Reported measurements

compound	elastic constant C44 (lab-measured) [GPa]
MgO (296 K)	155.9
Fe (ambient conditions, 298 K)	117
(ZrO2)0.919(Y2O3)0.081 (cubic)	55
Ni (magnetically saturated)	118.5
BaTiO3 (tetragonal 4mm)	54.3
Cu0.959Zn0.041 (300 K)	74.4
Bi12SiO20 (sillenite)	24.7
GaP (298 K)	70.3
Ca5(PO4)3F (fluorapatite, natural crystal, 298 K)	41.5
KBr (300 K)	5.13
Fe (cubic)	117
TeO2 (P41212, paratellurite)	26.7
KBr (extrapolated to 0 K, 0 K)	5.2
KAl0.6Cr0.4(SO4)2(H2O)12 (298 K)	7.8
ZnTe (cubic, constant E, 298 K)	31.15
KC8 (stage 1)	2.82
MgO (Fm-3m, periclase, 293 K)	157.5
C (Fd-3m, diamond, 72.9 K)	578.9
ZrC (carbon-deficient, ZrC0.89 to ZrC0.94, 298 K)	159.3
Ti0.47V0.53 (Im-3m, β (bcc))	41.29
LiBr (cubic, 298 K)	19.1
Ni (Fm-3m, fcc, 300 K)	123.5
Ag (adiabatic, 0 K)	51.1
Sn (tetragonal, adiabatic, 468 K)	17
InSb (cubic, adiabatic, 298 K)	30
SrTiO3 (cubic)	127
NiTi (Pm-3m, B2)	40
Sn (I41/amd, β, 301 K)	21.9
CuI (F-43m, sphalerite)	18.2
BaO (Fm-3m, NaCl structure)	34
CdTe (cubic, 77 K)	19.6
Nd3Ga5O12 (Ia-3d, garnet, 293 K)	83.81